Measured properties

Measurements on Tl2S3 (in N2) yield a melting point of 260 °C.

By experiment, one obtains for Ca(PO3)2 a melting point of 984 °C.